Experimental results

## Y (dhcp, to fcc, 298 K)
Measured results
transition pressure: 46 GPa

## HgBr2 (III, to IV, 423 K)
Measured results
transition pressure: 3.7 GPa